Experimental results

GaAs (for Mg, 1073 to 1473 K) by measurement -> diffusion prefactor D0 4e-05 cm²/s
KBr (dilute limit, for Tl, 623 to 783 K) by measurement -> diffusion prefactor D0 50 cm²/s
Ni0.473Al0.527 (Pm-3m, B2, for Co, 1323 to 1623 K) by measurement -> diffusion prefactor D0 0.047 cm²/s
Au (for H, 523 to 1073 K) by measurement -> diffusion prefactor D0 0.00208 cm²/s
Be (P63/mmc, hcp, for Be, along c, 833 to 1321 K) by measurement -> diffusion prefactor D0 0.62 cm²/s
Fe (Im-3m, polycrystal, α, for Co, 1098 to 1163 K) by measurement -> diffusion prefactor D0 9.5 cm²/s
Ni (dilute Co, for Co) by measurement -> diffusion prefactor D0 1.46 cm²/s
Si (intrinsic, inert ambient, for As, 1223 to 1423 K) by measurement -> diffusion prefactor D0 35.3 cm²/s
Pb (various Tl concentrations, for Tl, 543 to 588 K) by measurement -> diffusion prefactor D0 1.03 cm²/s
Fe (γ, for N, 1223 to 1623 K) by measurement -> diffusion prefactor D0 0.91 cm²/s
Zn0.9915Ag0.0085 (for Zn, in the basal plane, 618 to 693 K) by measurement -> diffusion prefactor D0 0.26 cm²/s
Na (Im-3m, polycrystal, bcc, for Na, 273 to 368 K) by measurement -> diffusion prefactor D0 0.242 cm²/s
Fe (ferrite (α, bcc), for N) by measurement -> diffusion prefactor D0 0.00126 cm²/s
Pt (fcc, dilute limit, for H) by measurement -> diffusion prefactor D0 0.006 cm²/s
Ni (for Ag) by measurement -> diffusion prefactor D0 8.9 cm²/s
Ti (polycrystal, β, first term (A1) of two-exponential fit, for Nb, 1273 to 1923 K) by measurement -> diffusion prefactor D0 20 cm²/s
CuAl (film, η2, from interdiffusion in Cu-Al thin-film double layers, for Al, 433 to 523 K) by measurement -> diffusion prefactor D0 1.5e-07 cm²/s
Ti (polycrystal, β, low-activation-energy term of two-exponential fit, for Co, 1183 to 1923 K) by measurement -> diffusion prefactor D0 0.013 cm²/s
Fe0.9Ni0.1 (Fm-3m, gamma, chemical interdiffusion, for Ni, 1273 to 1563 K) by measurement -> diffusion prefactor D0 5.3 cm²/s
Ti (Im-3m, polycrystal, β, lower-energy term of two listed, for Sn, 1223 to 1873 K) by measurement -> diffusion prefactor D0 0.00038 cm²/s
Fe (Im-3m, α, for H) by measurement -> diffusion prefactor D0 0.001 cm²/s
MgO (for Ca, 2123 to 2673 K) by measurement -> diffusion prefactor D0 0.00343 cm²/s
Ag (for Ag) by measurement -> diffusion prefactor D0 0.44 cm²/s
Ge (interstitial solute, for Li) by measurement -> diffusion prefactor D0 0.0091 cm²/s
TiO2 (P42/mnm, rutile, for Ti, 1173 to 1573 K) by measurement -> diffusion prefactor D0 0.064 cm²/s
Pd0.6Ag0.4 (dilute hydrogen, for H, 533 to 913 K) by measurement -> diffusion prefactor D0 0.0015 cm²/s
Be (P63/mmc, hcp, for Be) by measurement -> diffusion prefactor D0 0.1 cm²/s
Ni (bulk diffusion, for C) by measurement -> diffusion prefactor D0 2.4819 cm²/s
Cu (Fm-3m, fcc, for Au) by measurement -> diffusion prefactor D0 0.69 cm²/s
Ti (self-diffusion, above 1473 K, for Ti) by measurement -> diffusion prefactor D0 1 cm²/s
Mo0.817W0.183 (chemical interdiffusion, composition converted from wt%, for W, 2273 to 2773 K) by measurement -> diffusion prefactor D0 0.64 cm²/s
Zn (polycrystal, for C, 439 to 656 K) by measurement -> diffusion prefactor D0 1e-05 cm²/s